composition	refractive index (lab-measured)
LiAlSi2O6 (at 589 nm, spodumene, least principal value)	1.7
Ca2B6O11(H2O)7 (meyerhofferite, single tabulated value)	1.5
CaSiO3 (amorphous, at 589 nm, glass)	1.6
Ca(UO2)4(SO4)2(OH)6(H2O)6 (at 589 nm, rabejacite, middle principal value)	1.7
Al2SiO4F2 (at 589 nm, topaz, natural crystal, middle principal value)	1.6
KSc(SO4)2 (at 589 nm, crystals regarded as uniaxial positive, along c)	1.5
(NH4)2Zn(SO4)2(H2O)6 (at 589 nm, monoclinic, greatest principal value)	1.5
Al (film, at 560 nm, approximate)	1
Au (at 619.9 nm)	0.19
LiB3O5 (Pna21, at 253.7 nm, middle principal value)	1.7
SnO2 (film, antireflection coating)	2
MnFe2(PO4)2(OH)2(H2O) (at 589 nm, kryzhanovskite, greatest principal value)	1.8
CaSO4(H2O)2 (C2/c, at 589 nm, gypsum, single value for birefringent mineral)	1.5
ZnS (at 625 nm, hexagonal, along c)	2.4
CaMg(CO3)2 (R-3, at 589 nm, dolomite, mean of the principal indices)	1.6
(NH4)3H(SO4)2 (at 589 nm, letovicite, natural, least principal value)	1.5
Ca4Si2O7F2 (at 589 nm, cuspidine, greatest principal value)	1.6
LiNbO3 (R3c, at 632.8 nm, in the basal plane)	2.3
Cr (film, at 500 nm)	2.6
AgCl (at 2500 nm)	2
Ca5(PO4)3F (at 589 nm, apatite, least principal value)	1.6
CaF2 (at 3000 nm)	1.4
VO2 (film, at 1540 nm, metallic state, above the transition near 61 C)	2.2
Al6Si2O13 (mullite, average index)	1.6